By experiment, one obtains for U4O9 (β, phase stable above 348 K, value referred to 298.15 K, 298.15 K) a formation enthalpy of -4510 kJ/mol.